Experiments find that SrCl2(H2O)6 (P321, at 589 nm, trigonal, along c) has a refractive index of 1.4856.